Reported measurements

RbO2 (CaC2 type) | measured | melting point 685 K
Er | measured | melting point 1802 K
CdCl2 | measured | melting point 840 K
FeTi2O5 (anosovite) | measured | melting point 1767 K
Yb (gamma) | measured | melting point 1092 K
P (black) | measured | melting point 883.15 K
NH3 (cubic) | measured | melting point 195.4 K
Mn3C (β) | measured | melting point 1480 K